Laboratory data

Researchers measured Ba2AmNbO6 (Ba3WO6 type, cubic) and found that its unit cell is a = 8.52 Å.

Researchers measured Ag2Pb3Ge2S8 (ruizhongite, cubic) and found that its unit cell is a = 14.056 Å.

Researchers measured Mg(OH)2 (brucite) and found that its unit cell is a = 3.148 Å, c = 4.769 Å.

When Cu2CdGeS4 (orthorhombic) is measured, the unit cell is c = 6.308 Å.